[measured] CaH2 (298 K): formation enthalpy = -195 kJ/mol
[measured] MnTiO3 (trigonal, 298 K): formation enthalpy = -1358 kJ/mol
[measured] CaMg(CO3)2 (dolomite, 298 K): formation enthalpy = -2324.5 kJ/mol
[measured] Lu2O3 (C-type): formation enthalpy = -1878 kJ/mol
[measured] FeCl2 (298 K): formation enthalpy = -342.67 kJ/mol
[measured] MoCl2 (298 K): formation enthalpy = -288.6 kJ/mol
[measured] PrO2 (298 K): formation enthalpy = -962.5 kJ/mol
[measured] ZnO (P63mc, wurtzite, 300 K): formation enthalpy = -350 kJ/mol
[measured] VO (298 K): formation enthalpy = -432 kJ/mol
[measured] BeF2 (quartz type, 298 K): formation enthalpy = -1013.8 kJ/mol
[measured] MgCl2(H2O)4: formation enthalpy = -1893 kJ/mol
[measured] Se2O5: formation enthalpy = -408.4 kJ/mol
[measured] SrO (298 K): formation enthalpy = -592 kJ/mol
[measured] Pd(OH)2 (precipitated, 298 K): formation enthalpy = -395 kJ/mol
[measured] LiF (standard enthalpy): formation enthalpy = -594.1 kJ/mol
[measured] Sr(BrO3)2(H2O) (monoclinic): formation enthalpy = -1014 kJ/mol
[measured] CoTiO3 (298 K): formation enthalpy = -1207 kJ/mol
[measured] CaCl2(H2O)2: formation enthalpy = -1389 kJ/mol
[measured] Mg3N2: formation enthalpy = -482 kJ/mol
[measured] H2SeO3 (P212121, orthorhombic, 298.15 K): formation enthalpy = -524 kJ/mol
[measured] TiSe (provisional value, uncertainty 42 kJ/mol, phase homogeneity range uncertain, 298.15 K): formation enthalpy = -222 kJ/mol
[measured] CrO2 (298 K): formation enthalpy = -598 kJ/mol
[measured] Na2S (298 K): formation enthalpy = -366.1 kJ/mol
[measured] NaBrO3 (P213, 298 K): formation enthalpy = -343 kJ/mol
[measured] TiCl3 (α, 298 K): formation enthalpy = -721 kJ/mol
[measured] Na2S2O7 (298 K): formation enthalpy = -1925.1 kJ/mol
[measured] Ca4Fe2(CO3)0.5(OH)13(H2O)3.5 (298 K): formation enthalpy = -6581 kJ/mol
[measured] P (white, relative to red phosphorus, 298 K): formation enthalpy = 17 kJ/mol
[measured] MnCO3 (MgCO3 type, 298 K): formation enthalpy = -895 kJ/mol
[measured] TiH1.7 (298 K): formation enthalpy = -120 kJ/mol
[measured] Be2SiO4 (298 K): formation enthalpy = -2117 kJ/mol
[measured] UO2SO4(H2O)3 (Pnma, 298.15 K): formation enthalpy = -2790 kJ/mol